Ba0.6Pb0.4TiO3 (approximate) by measurement -> ferroelectric Curie temperature 573 K
SrTiO3 (18O-enriched; ordinary SrTiO3 stays paraelectric) by measurement -> ferroelectric Curie temperature 25 K
Te(OH)6(NH4H2PO4)2(NH4)2HPO4 (approximate, second-order transition at 1 bar) by measurement -> ferroelectric Curie temperature 320 K
Pb(Fe0.5Nb0.5)O3 (rhombohedral perovskite, relaxor) by measurement -> ferroelectric Curie temperature 385 K
K3Ta2NbO9 by measurement -> ferroelectric Curie temperature 271 K
K0.95Li0.05Ta0.34Nb0.66O3 (cooling run, unpoled) by measurement -> ferroelectric Curie temperature 496 K
AgNbO3 (weak ferroelectric M1 phase below this, from antiferroelectric M2) by measurement -> ferroelectric Curie temperature 340 K
Bi2NiMnO6 (C2, monoclinic C2, bulk) by measurement -> ferroelectric Curie temperature 485 K
Pb(Ni0.3333Nb0.6667)O3 (pseudocubic perovskite, relaxor) by measurement -> ferroelectric Curie temperature 153 K
RbH2PO4 by measurement -> ferroelectric Curie temperature 146.8 K
Sr0.998Ca0.002TiO3 (smeared transition, temperature of permittivity maximum) by measurement -> ferroelectric Curie temperature 14 K
BaTiO3 (upper transition, to cubic phase) by measurement -> ferroelectric Curie temperature 393 K
KH2PO4 (approximate) by measurement -> ferroelectric Curie temperature 122 K
Ba0.94La0.04TiO3 (ceramic) by measurement -> ferroelectric Curie temperature 293 K
FeSb2S4 (berthierite, natural crystal, Curie temperature from Curie-Weiss permittivity, along c) by measurement -> ferroelectric Curie temperature 348 K
Ba2.20Li0.60Nb5O15 (tungsten bronze) by measurement -> ferroelectric Curie temperature 852 K
Sr0.61Ba0.39Nb2O6 (permittivity peak at lowest frequency, relaxor) by measurement -> ferroelectric Curie temperature 354 K
KH2PO4 (KDP type) by measurement -> ferroelectric Curie temperature 123 K
GeTe (low carrier concentration limit; rock-salt to rhombohedral) by measurement -> ferroelectric Curie temperature 670 K
NaNO2 (transition to narrow incommensurate phase) by measurement -> ferroelectric Curie temperature 437 K
SrTiO3 (oxygen-18 isotope substituted) by measurement -> ferroelectric Curie temperature 25 K
PbTiO3 (tetragonal, approximate, tetragonal to cubic transition) by measurement -> ferroelectric Curie temperature 763 K
SbSI0.35Br0.65 (first-order transition, approximate, in darkness) by measurement -> ferroelectric Curie temperature 160 K
Pb5W3O9F10 (I4) by measurement -> ferroelectric Curie temperature 785 K